Experimental results

| composition | Néel temperature [K], measured |
|---|---|
| Na2Ni3(OH)2(PO4)2 | 33.4 |
| ErNi2B2C (LuNi2B2C type, incommensurate spin density wave order; weak ferromagnetism below 2.3 K) | 6 |
| FeCO3 | 38.4 |
| CrAs0.5Sb0.5 (polycrystal, hexagonal, on cooling, approximate, traces of orthorhombic phase) | 150 |
| LaMnO3 (perovskite) | 141 |
| Dy3Ga5O12 (garnet) | 0.373 |
| U(Pt0.95Pd0.05)3 | 6 |
| Li0.10Mn0.90Se (Fm-3m, NaCl type) | 71 |
| Er (antiferromagnetic to paramagnetic transition) | 85 |
| Gd0.125Dy0.875 | 190 |
| CeRhIn5 | 3.5 |
| LaMn3Cr4O12 (A-site ordered perovskite, B-site Cr sublattice) | 150 |